Reported measurements

Na11Sn2PS12 (for Na) | experimental | activation energy of ionic conduction 0.25 eV
KCl (intrinsic, 773 to 998 K) | experimental | activation energy of ionic conduction 2.02 eV